Measured properties

Task: give the experimental result for Ru2FeSn (Heusler).
Answer: magnetic order ferromagnetic

Task: give the experimental result for Ni47.7Mn31.1Ga21.2 (film, epitaxial film on MgO(100)).
Answer: magnetic order ferromagnetic

Task: give the experimental result for CoSO4 (β, 4.2 K).
Answer: magnetic order antiferromagnetic

Q: What magnetic order has been measured for Ce3PdIn11 (P4/mmm, likely coexists with superconductivity below 0.42 K)?
A: antiferromagnetic.

Q: What magnetic order has been measured for CoCO3 (R-3c, calcite)?
A: antiferromagnetic.

Task: give the experimental result for Nd2CuO4 (non-collinear, Cu sublattice).
Answer: magnetic order antiferromagnetic

Task: give the experimental result for La0.75Ba0.25Mn0.75Ti0.25O3 (cubic perovskite).
Answer: magnetic order ferromagnetic

Q: What magnetic order has been measured for Fe3(PO4)2(H2O)8 (vivianite, two sublattices canted by about 42 degrees)?
A: antiferromagnetic.